Al2O3 (R-3c, sapphire, along 45 deg from c) | experimental | Young's modulus 352 GPa